| composition | refractive index, lab-measured |
|---|---|
| Ag (film, at 560 nm, approximate) | 0.12 |
| TlFe(SO4)2(H2O)12 (at 589 nm, alum, 288 to 290 K) | 1.5236 |
| KNO3 (at 405 nm, greatest principal value) | 1.5304 |
| LiAlOHPO4 (at 589 nm, middle principal value) | 1.629 |
| GaAs (at THz frequencies) | 3.59 |
| BaTiO3 (at 633 nm, along c) | 2.33 |
| Na3AsO4(H2O)12 (at 671 nm, in the basal plane) | 1.4553 |
| GaF3 (at 589 nm, only one index listed) | 1.457 |
| SrSiO3 (at 656.3 nm, hexagonal Sr3Si3O9, in the basal plane) | 1.596 |
| Mn2AsO4(OH) (at 589 nm, sarkinite, middle principal value) | 1.807 |
| Ca4O3Cl2(H2O)15 (at 589 nm, middle principal value) | 1.536 |
| BaCO3 (at 589 nm, witherite, least principal value) | 1.526 |